Measured properties

- CaCl2(H2O)6 (298.15 K): standard entropy (experimental) 285 J/(mol K)
- GdI3 (hexagonal): standard entropy (experimental) 218 J/(mol K)
- Ba(OH)2(H2O)8 (298 K): standard entropy (experimental) 400 J/(mol K)
- ZrO2 (baddeleyite, 298 K): standard entropy (experimental) 50.3 J/(mol K)
- Na2S: standard entropy (experimental) 97.91 J/(mol K)
- FeSi (298 K): standard entropy (experimental) 41.8 J/(mol K)
- PrBr3 (298.15 K): standard entropy (experimental) 192.4 J/(mol K)
- Sb2O3 (298 K): standard entropy (experimental) 123.01 J/(mol K)
- TlCl (298.15 K): standard entropy (experimental) 108.4 J/(mol K)
- Hg2WO4 (298 K): standard entropy (experimental) 222 J/(mol K)
- PbO2 (plattnerite, 298.15 K): standard entropy (experimental) 71.8 J/(mol K)
- FeTiO3 (ilmenite, 298 K): standard entropy (experimental) 108.63 J/(mol K)
- GeBi6Te10 (298 K): standard entropy (experimental) 865.6 J/(mol K)
- MgAl2O4 (spinel, 298 K): standard entropy (experimental) 84.535 J/(mol K)
- Be2SiO4 (298.15 K): standard entropy (experimental) 64.31 J/(mol K)
- Na2O (298 K): standard entropy (experimental) 72.85 J/(mol K)
- AlN (298 K): standard entropy (experimental) 20.15 J/(mol K)
- FeI2 (P-3m1, C6, 298 K): standard entropy (experimental) 167.4 J/(mol K)
- Tl2O: standard entropy (experimental) 145 J/(mol K)
- P (white, α, 298.15 K): standard entropy (experimental) 41.077 J/(mol K)
- VB2 (298.15 K): standard entropy (experimental) 30.12 J/(mol K)
- NH4Br (Pm-3m, CsCl type, 298 K): standard entropy (experimental) 110 J/(mol K)
- CaSe (Fm-3m, B1, 298 K): standard entropy (experimental) 69.9 J/(mol K)
- CuFeS2 (chalcopyrite, 298 K): standard entropy (experimental) 124.9 J/(mol K)